Reported measurements

In the laboratory, HgI2 (298 K) shows a formation enthalpy of -105 kJ/mol. In the laboratory, V2B3 (298 K) shows a formation enthalpy of -345 kJ/mol. According to lab measurements, OsSe2 (mean of second and third law, using RuSe2 heat capacity and entropy, 298.15 K) has a formation enthalpy of -129 kJ/mol. According to lab measurements, MgCr2O4 (298 K) has a formation enthalpy of -1770 kJ/mol. According to lab measurements, PdO (298 K) has a formation enthalpy of -121 kJ/mol. According to lab measurements, CdO (298 K) has a formation enthalpy of -255 kJ/mol. According to lab measurements, Al2(SO4)3(H2O)6 (298 K) has a formation enthalpy of -5310 kJ/mol. According to lab measurements, NaAl2(AlSi3O10)(OH)2 (paragonite, 298 K) has a formation enthalpy of -5950 kJ/mol. In the laboratory, HgO (298 K) shows a formation enthalpy of -91 kJ/mol. In the laboratory, Na2S (Fm-3m, CaF2 type, 298 K) shows a formation enthalpy of -387 kJ/mol. In the laboratory, ZrI4 (298 K) shows a formation enthalpy of -482 kJ/mol. According to lab measurements, Co(ClO4)2(H2O)6 (hexagonal) has a formation enthalpy of -2030 kJ/mol. According to lab measurements, BiSe (298.15 K) has a formation enthalpy of -44 kJ/mol. According to lab measurements, Na2SO4(H2O)10 (mirabilite) has a formation enthalpy of -4320 kJ/mol. In the laboratory, Na2SiO3 (amorphous, glass, 298 K) shows a formation enthalpy of -1510 kJ/mol. In the laboratory, Dy(NO3)3(H2O)6 (hexahydrate) shows a formation enthalpy of -3040 kJ/mol.